Experimental results

Pb3Cl2(SeO3)2 (wangkuirenite, monoclinic) | experimental | monoclinic angle β 94.287 °
Ca(H2O)7Cd2Br6 | experimental | monoclinic angle β 96.6 °
K2Mn3(OH)2(VO4)2 | experimental | monoclinic angle β 105.4 °
Pb14.6Sb14.4O0.2S36 (chovanite, monoclinic) | experimental | monoclinic angle β 106.17 °